Measured properties

| formula | hole mass [m_e], experimental |
|---|---|
| CdS (hexagonal (C6v), A band, along c) | 2.5 |
| InP (F-43m, zincblende, averaged, heavy holes) | 0.58 |
| InAs (F-43m, density-of-states) | 0.33 |
| InP (F-43m, sphalerite) | 0.4 |
| Bi2Te3 (single-valley band curvature mass, longitudinal, 298 K) | 0.207 |
| PbSe (longitudinal) | 0.06 |
| GaSb (heavy holes) | 0.35 |
| GaP (light holes) | 0.18 |
| GaAs | 0.09 |
| CdS (P63mc, wurtzite, B valence band, along c) | 0.81 |
| GaP (light holes) | 0.15 |
| CdS (P63mc, wurtzite, A valence band, in the basal plane) | 0.68 |